Experimental results

Y1Gd1Tm1Ga0.8Fe4.2O12 (Ia-3d, garnet) by measurement -> saturation magnetisation 0.022 T
Ni0.7841Fe0.1602Mo0.0085Cu0.0221Cr0.0112V0.0138 by measurement -> saturation magnetisation 0.76 T
Cu2MnIn (0 K) by measurement -> saturation magnetisation 0.77 T
Ni0.955Cu0.045 (polycrystal, 298 K) by measurement -> saturation magnetisation 0.58 T